CdS (pigment cadmium yellow) | experimental | band gap 2.6 eV